Measured properties

Al2O3 (powder, commercial powder, manufacturer's value) was studied experimentally, and its density equals 3.95 g/cm³.